Values from experiment

## SiC (growth on (0001) face, for Ga, 2073 K)
Experimental results
solid solubility: 1.2e+19 per cm³

## SiC ((000-1) face, for B, 2073 K)
Experimental results
solid solubility: 4e+19 per cm³

## SiC (P63mc, (0001) face, 6H, silicon face, for B, 2273 K)
Experimental results
solid solubility: 6e+19 per cm³

## GaAs (for Cu, 973 K)
Experimental results
solid solubility: 1.8e+17 per cm³

## Ge0.975Te (for Cu, 673 K)
Experimental results
solid solubility: 4.7e+20 per cm³

## Si (approximate value, for B, 1373 K)
Experimental results
solid solubility: 3e+20 per cm³

## GaAs (for Cr)
Experimental results
solid solubility: 1.6e+17 per cm³

## SiC (P63mc, 6H, at above 2500 C, for Ti)
Experimental results
solid solubility: 3.3e+17 per cm³

## GaP (for Zn, 1473 K)
Experimental results
solid solubility: 4e+20 per cm³

## Si (equilibrium, for Bi, 1373 K)
Experimental results
solid solubility: 2e+17 per cm³

## SiC (maximum, high temperature (about 2400 C), for As)
Experimental results
solid solubility: 5e+16 per cm³

## Si (maximum, for Mg)
Experimental results
solid solubility: 1e+16 per cm³